Laboratory data

Gd by measurement -> Curie temperature 292 K
Gd2.76S4 by measurement -> Curie temperature 42 K
Gd (film, 80 Å thick Gd(0001) film on W(110)) by measurement -> Curie temperature 288 K
MnBi (P63/mmc, NiAs type, first-order transition) by measurement -> Curie temperature 633 K
LaMn2Si2 by measurement -> Curie temperature 310 K
Ni50Mn26Ga19Fe5 (as-cast) by measurement -> Curie temperature 384 K
Dy (α′, mean of cooling and warming values) by measurement -> Curie temperature 90 K
La0.67Ca0.33MnO3 by measurement -> Curie temperature 260 K
Ba3Zn2Fe24O41 (Z-type hexaferrite) by measurement -> Curie temperature 633 K
CsFeF3 (6H hexagonal perovskite) by measurement -> Curie temperature 60 K
Fe1.4Ni0.6P (approximate) by measurement -> Curie temperature 270 K
DyPt2Al3 (Cmmm, YPt2Al3 type) by measurement -> Curie temperature 11 K
NpAs2 (transition from antiferromagnetic to ferromagnetic state, zero field) by measurement -> Curie temperature 18 K
Ga0.92Mn0.08As (film, annealed, nominal 8% Mn) by measurement -> Curie temperature 173 K
Ba2NaOsO6 (Fm-3m, double perovskite) by measurement -> Curie temperature 7 K
MnBi (P63/mmc, NiAs type, first-order transition with structural change, 15 K hysteresis) by measurement -> Curie temperature 628 K